- ZnO (P63mc, wurtzite, A exciton, 6 K): exciton binding energy (measured) 63.1 meV